Measured properties

When NdAu2Si2 (I4/mmm, powder, ThCr2Si2 type) is measured, the unit cell is c = 10.19 Å. When Co2SiO4 (β, wadsleyite type) is measured, the unit cell is a = 5.75 Å, b = 11.52 Å, c = 8.34 Å. Researchers measured BeNaPO4 (beryllonite) and found that its unit cell is a = 8.18 Å, b = 7.82 Å, c = 14.11 Å. When Mn0.989Ti0.011 (P4132, βMn) is measured, the unit cell is a = 6.32 Å. Researchers measured CrF2 (distorted rutile, 298 K) and found that its unit cell is a = 4.73 Å, b = 4.72 Å, c = 3.5 Å. Researchers measured RbGaGeSe4 (orthorhombic) and found that its unit cell is a = 17.57 Å, b = 7.47 Å, c = 12.44 Å. When (La0.925Ba0.075)2CuO4 (orthorhombic) is measured, the unit cell is b = 3.81 Å. Researchers measured AgGaP2Se6 (β, trigonal) and found that its unit cell is a = 6.38 Å, c = 13.32 Å. Researchers measured LiTaO3 (R3c, rhombohedral perovskite) and found that its unit cell is a = 5.15 Å, c = 13.78 Å. Researchers measured YbGaZn4O7 (P63/mmc, (1,4)-type) and found that its unit cell is a = 3.33 Å, c = 32.38 Å. Researchers measured SnBi6Te10 (trigonal, along a) and found that its unit cell is a = 4.38 Å. When Cr3B4 (orthorhombic) is measured, the unit cell is a = 2.99 Å, b = 13.02 Å, c = 2.95 Å. Researchers measured Sr3In(PO4)3 (I-43d, powder, eulytite) and found that its unit cell is a = 10.07 Å. When Li3In2(PO4)3 (β, monoclinic high-temperature modification) is measured, the unit cell is c = 12.29 Å. When Cu(In0.75Ga0.25)(Se0.55S0.45)2 (I-42d, film, chalcopyrite) is measured, the unit cell is a = 5.62 Å, c = 11.25 Å. Researchers measured AgIO3 (hexagonal) and found that its unit cell is a = 7.46 Å, c = 15.45 Å. When Cu3Bi5S9 (Phase D, monoclinic) is measured, the unit cell is a = 13.08 Å, b = 4 Å, c = 14.7 Å. Researchers measured Nb3Au0.5Pt0.5 (Pm-3n, polycrystal, W3O type (cP8)) and found that its unit cell is a = 5.18 Å. When Sm3Fe5O12 (Ia-3d, garnet) is measured, the unit cell is a = 12.53 Å. When Sm0.7Tm0.3S (film, polycrystalline film) is measured, the unit cell is a = 5.86 Å. Researchers measured Y3Al2Fe3O12 (Ia-3d, powder, garnet) and found that its unit cell is a = 12.21 Å. Researchers measured ZnO (rock salt, high-pressure allotrope) and found that its unit cell is a = 4.28 Å. When KPb1.5ZnCu6O2(SeO3)2Cl10 (prewittite) is measured, the unit cell is a = 9.13 Å, b = 19.41 Å, c = 13.21 Å. When H8V6O16 (doloresite) is measured, the unit cell is b = 2.99 Å, c = 4.83 Å. When Be (Im-3m, bcc) is measured, the unit cell is a = 2.55 Å. Researchers measured LaLiGe2 (CaLiGe2 type) and found that its unit cell is a = 7.92 Å, b = 4.03 Å, c = 10.95 Å. Researchers measured CsZnMnF6 (Fd-3m, RbNiCrF6 type) and found that its unit cell is a = 10.4 Å. Researchers measured USi (B27) and found that its unit cell is a = 7.58 Å, b = 3.9 Å. When Ni3Ta (polycrystal, monoclinic, phase within multiphase Ni-Al-Ta alloy, dissolves about 2-3 at.% Al) is measured, the unit cell is b = 4.52 Å. Researchers measured CsCdDyTe3 (orthorhombic) and found that its unit cell is a = 4.48 Å, b = 16.75 Å, c = 11.74 Å. When CsHgBr3 (perovskite, pseudocubic one-formula cell) is measured, the unit cell is a = 5.77 Å. Researchers measured TaO2F (Pm-3m, cubic) and found that its unit cell is a = 3.9 Å.